Measured properties

According to lab measurements, Cu (worked pure copper, 1273 K) has a density of 8.5 g/cm³.
In the laboratory, Mn3CaNaHSi5O15 (marsturite) shows a density of 3.5 g/cm³.
According to lab measurements, NaAl(SiO3)2 (C2/c, polycrystal, jadeite, average specific gravity of natural gem material) has a density of 3.3 g/cm³.
According to lab measurements, KFe2(PO4)2OH(H2O)2 (leucophosphite, monoclinic) has a density of 3 g/cm³.
In the laboratory, FeI2 shows a density of 5.3 g/cm³.
According to lab measurements, Cs2SO4 (293 K) has a density of 4.2 g/cm³.
According to lab measurements, KF(H2O)4 (291 K) has a density of 1.5 g/cm³.
In the laboratory, Cu2GeSe3 (tetragonal, calculated from lattice parameters) shows a density of 5.6 g/cm³.
In the laboratory, Si3N4 (ceramic, hot pressed, zero porosity, 298 K) shows a density of 3.2 g/cm³.
According to lab measurements, MgCO3(H2O)3 (monoclinic) has a density of 1.8 g/cm³.
According to lab measurements, BaTi3O7 has a density of 4.7 g/cm³.
In the laboratory, H2O (ice, specific gravity at melting point) shows a density of 0.92 g/cm³.
According to lab measurements, Pb3Sb8S15 (fülöppite) has a density of 5.2 g/cm³.
According to lab measurements, SiO2 (W modification, orthorhombic, fibrous) has a density of 2 g/cm³.
In the laboratory, Th(NH)2 (R-3m, powder, directly measured, not X-ray) shows a density of 7 g/cm³.
In the laboratory, Fe (hydrogen-treated iron) shows a density of 7.9 g/cm³.
According to lab measurements, K0.54Sn3.54Bi11.46Se21 (calculated from X-ray cell) has a density of 7 g/cm³.
In the laboratory, KMgCl3(H2O)6 (carnallite) shows a density of 1.6 g/cm³.
According to lab measurements, Mn2B (Fddd, orthorhombic, FeCrB type) has a density of 7.2 g/cm³.
In the laboratory, Ca3Si(SO4)(SO3)(OH)6(H2O)11 (hielscherite, hexagonal) shows a density of 1.8 g/cm³.
In the laboratory, (VOSO4)2H2SO4 (P42/mnm) shows a density of 2.2 g/cm³.
In the laboratory, ZrO2 (ceramic, tetragonal) shows a density of 6 g/cm³.
According to lab measurements, Pt2FeNi (ferronickelplatinum) has a density of 15 g/cm³.
According to lab measurements, CuPb2(AsO4)(SO4)(OH) (arsentsumebite, experimental) has a density of 6.5 g/cm³.